Reported measurements

GeSe0.9Te0.1 (cubic, 903 K) by measurement -> unit cell a = 5.759 Å
Tb3Os4Ge13 (Pm-3n, Pr3Rh4Sn13 type) by measurement -> unit cell a = 9.002 Å
CrB2 (hexagonal) by measurement -> unit cell c = 3.071 Å
LaCoO3 (pseudo-cubic cell, unstrained) by measurement -> unit cell a = 3.805 Å
AlN (P63mc, wurtzite) by measurement -> unit cell c = 4.96 Å
I (Cl type, oC8, 298 K) by measurement -> unit cell a = 7.27 Å, b = 4.79 Å, c = 9.794 Å
LaIr4B4 (P42/n, NdCo4B4 type) by measurement -> unit cell a = 7.672 Å, c = 3.974 Å
Li2SiO3 by measurement -> unit cell a = 9.38 Å, b = 5.4 Å, c = 4.68 Å